Band gap
- HgGa2S4: 2.84 eV
- HgI2 (tetragonal): 2.13 eV
- HgS: 2.0 eV
- Hg2Cl2: 3.5 eV